Laboratory data

As measured, NbC (Fm-3m, B1) is found to have a melting point of 3870 K.